Laboratory data

When NaTaO3 (orthorhombic perovskite) is measured, the unit cell is a = 3.885 Å, b = 5.478 Å, c = 5.524 Å.
Researchers measured Li2BaSiSe4 (tetragonal) and found that its unit cell is a = 6.921 Å, c = 8.253 Å.
Researchers measured Al47Fe15Si38 (τ4, tetragonal) and found that its unit cell is a = 6.12 Å, c = 9.53 Å.
Researchers measured LaNi4.5Mn0.5 (P6/mmm, CaCu5 type) and found that its unit cell is a = 5.045 Å, c = 4.022 Å.